Values from experiment

ZrB2 (298.15 K) | measured | standard entropy 35.94 J/(mol K)
KMg3AlSi3O10(OH)2 (phlogopite (ordered), 298 K) | measured | standard entropy 315.9 J/(mol K)